Laboratory data

Experiments find that Al2S3 (P61) has a unit cell of a = 6.491 Å, c = 17.169 Å.
Experiments find that CoZnTiO4 (Fd-3m, spinel) has a unit cell of a = 8.46 Å.
Experiment gives Al(OH)3 (monoclinic) a unit cell of a = 8.641 Å, b = 5.07 Å, c = 9.719 Å.
Experiments find that KAlF4 (P4/mbm, tetragonal) has a unit cell of a = 5.043 Å, c = 6.164 Å.
Experiments find that Au4V (I4/m, Ni4Mo type, ordered, body-centred tetragonal cell) has a unit cell of c = 3.98 Å.
Experiment gives CsBr (Pm-3m, CsCl type (B2), 298 K) a unit cell of a = 4.29 Å.
Experiments find that Cs6Al2P4 (monoclinic) has a unit cell of a = 11.233 Å, b = 8.641 Å, c = 18.986 Å.
Experiment gives Rb5(UO2)2(OH)4F5(H2O)1.5 (tetragonal) a unit cell of a = 6.695 Å, c = 7.96 Å.